For VBe₁₂, the band gap is zero. MoBe₁₂ has a band gap of 0 eV. It is a metal.